Experimental results

[experimental] MnS: Curie-Weiss temperature = -528 K
[experimental] Tb2Ti2O7 (Fd-3m, pyrochlore): Curie-Weiss temperature = -19 K
[experimental] MnAu (β): Curie-Weiss temperature = -600 K
[experimental] ScMn6Ge6: Curie-Weiss temperature = 500 K
[experimental] Na2Cr(SO4)2(H2O)2: Curie-Weiss temperature = -4 K
[experimental] NdCu2Si2: Curie-Weiss temperature = -7 K
[experimental] TbNi2P2: Curie-Weiss temperature = 5 K
[experimental] Fe (bcc): Curie-Weiss temperature = 1093 K
[experimental] (NH4)Fe3(SO4)2(OH)6 (R-3m, jarosite, deuterated sample): Curie-Weiss temperature = -640 K
[experimental] Co0.9925Ni0.0075Sb3 (polycrystal, undoped CoSb3 susceptibility subtracted): Curie-Weiss temperature = -17.32 K
[experimental] Ce2Au3Sn6 (Cmcm, polycrystal, La2Zn3Ge6 type, modified Curie-Weiss fit above 100 K): Curie-Weiss temperature = -8.02 K
[experimental] NiSO4 (Cmcm, orthorhombic): Curie-Weiss temperature = -82 K